As measured, B2O3 (amorphous, at 589 nm) is found to have a refractive index of 1.447.
As measured, Al7O3(BO3)(SiO4)3 (at 589 nm, dumortierite, anisotropic crystal) is found to have a refractive index of 1.69.
Mg2(UO2)(CO3)3(H2O)18 (at 589 nm, bayleyite, greatest principal value) was studied experimentally, and its refractive index equals 1.498.
Si (at 700 nm, 300 K) was studied experimentally, and its refractive index equals 3.75.
As measured, KH2PO4 (at 1500 nm, in the basal plane) is found to have a refractive index of 1.482.
As measured, Ni3(AsO4)2(H2O)8 (at 589 nm, annabergite, middle principal value) is found to have a refractive index of 1.68.
SiO2 (P41212, at 589 nm, keatite, mean over directions) was studied experimentally, and its refractive index equals 1.52.
Zn2GeO4 (at 589 nm, along c) was studied experimentally, and its refractive index equals 1.802.
SiC (at 1248 nm, hexagonal, in the basal plane) was studied experimentally, and its refractive index equals 2.573.
Ge (at 10600 nm, 298 K) was studied experimentally, and its refractive index equals 4.005.
As measured, H4Fe2Si2O9(H2O)2 (at 589 nm, canbyite, average, indices variable, least principal value) is found to have a refractive index of 1.562.
As measured, NH4Cr(SO4)2(H2O)12 (at 486.1 nm, alum) is found to have a refractive index of 1.4904.
As measured, SiO2 (cristobalite, average index) is found to have a refractive index of 1.48.
As measured, KMg3AlSi3O10F2 (at 589 nm, trigonal fluorphlogopite, in the basal plane) is found to have a refractive index of 1.549.
K0.018Na0.167Ca0.815Al1.815Si2.185O8 (at 589 nm, plagioclase, natural, unheated, middle principal value) was studied experimentally, and its refractive index equals 1.5735.
As measured, Rb2Mn(SO4)2(H2O)6 (at 718 nm, middle principal value) is found to have a refractive index of 1.4769.